According to lab measurements, Ag2CdSnS4 (orthorhombic, X-ray density) has a density of 4.9521 g/cm³.
In the laboratory, Ce2(SO4)3(H2O)9 (hexagonal) shows a density of 2.831 g/cm³.
According to lab measurements, Pt0.362Pd0.638 has a density of 15.3 g/cm³.
In the laboratory, (ZrO2)0.89(Y2O3)0.11 shows a density of 5.899 g/cm³.
In the laboratory, Cs2Ga6Ge3Te14 (trigonal, X-ray density) shows a density of 5.309 g/cm³.
According to lab measurements, ThO2 (face-centered cubic, 298 K) has a density of 10 g/cm³.
In the laboratory, CsZnYTe3 (orthorhombic, X-ray density, 153 K) shows a density of 5.229 g/cm³.
According to lab measurements, Pb2SO5 has a density of 7.02 g/cm³.
According to lab measurements, AgInS2 (laforetite, given as specific gravity) has a density of 4.92 g/cm³.
In the laboratory, Y3Al5O12 (Ia-3d, garnet, Nd-doped) shows a density of 4.55 g/cm³.
In the laboratory, KBF4 (avogadrite) shows a density of 2.5 g/cm³.
According to lab measurements, CdLu2S4 (Fd-3m, spinel) has a density of 5.85 g/cm³.
In the laboratory, Th3Si2 (theoretical density) shows a density of 9.75 g/cm³.
According to lab measurements, PbS (Fm-3m, galena) has a density of 7.58 g/cm³.
In the laboratory, Mg3B7O13Cl (boracite, printed as specific gravity) shows a density of 3 g/cm³.
According to lab measurements, Al (cast) has a density of 2.7 g/cm³.
In the laboratory, (NH4)2PtCl6 (cubic, 298 K) shows a density of 3.065 g/cm³.
In the laboratory, Ba4Si3Se9Br2 (hexagonal, X-ray density) shows a density of 4.487 g/cm³.
In the laboratory, SiO2 (β-cristobalite (low-temperature, tetragonal), 293 K) shows a density of 2.34 g/cm³.
According to lab measurements, CaSb4O4(SO4)2(OH)2(H2O)2 (C2/c, peretaite, from X-ray cell) has a density of 4.06 g/cm³.
According to lab measurements, Ca3Si(OH)6(CO3)(SO4)(H2O)12 (thaumasite, calculated from X-ray cell, 298 K) has a density of 1.876 g/cm³.
In the laboratory, MgO (fcc) shows a density of 3.58 g/cm³.
In the laboratory, Mg3Al2Si3O12 (pyrope (garnet)) shows a density of 3.565 g/cm³.
According to lab measurements, TiO2 (P42/mnm, rutile, specific gravity of mineral) has a density of 4.24 g/cm³.
According to lab measurements, FeCr2S4 (Fd-3m, spinel, from unit cell) has a density of 3.832 g/cm³.
According to lab measurements, GeO2 (hexagonal, α-quartz type) has a density of 4.228 g/cm³.
In the laboratory, CaMgSi2O6 (diopside, artificial, 298 K) shows a density of 3.265 g/cm³.
In the laboratory, CeP shows a density of 5.56 g/cm³.
According to lab measurements, Ag3AsS3 (R3c, proustite) has a density of 5.55 g/cm³.
According to lab measurements, ZrO2 (P21/c, baddeleyite, from unit cell) has a density of 5.826 g/cm³.
According to lab measurements, HgIn2Te4 (I-4, defect chalcopyrite, structure assignment marked uncertain) has a density of 6.3 g/cm³.
According to lab measurements, Pb (from specific gravity) has a density of 11.37 g/cm³.